Researchers measured Fe0.91V0.09 (polycrystal, for V, 1273 to 1723 K) and found that its diffusion prefactor D0 is 2.28 cm²/s.
Researchers measured Al (film, for Si, 618 to 904 K) and found that its diffusion prefactor D0 is 0.35 cm²/s.
When Fe (Im-3m, α (bcc), for C) is measured, the diffusion prefactor D0 is 0.02 cm²/s.
Researchers measured Be (for Be, in the basal plane, 800 to 1300 K) and found that its diffusion prefactor D0 is 0.52 cm²/s.
Researchers measured Mo0.831Cr0.169 (for Cr, 1473 to 1623 K) and found that its diffusion prefactor D0 is 4.3 cm²/s.
Researchers measured SiO2 (amorphous, film, implanted, O2 ambient, As below 5e20 cm-3, for As) and found that its diffusion prefactor D0 is 0.037 cm²/s.
Researchers measured V (for H) and found that its diffusion prefactor D0 is 0.00029 cm²/s.
Researchers measured Pr (polycrystal, β, for In) and found that its diffusion prefactor D0 is 0.096 cm²/s.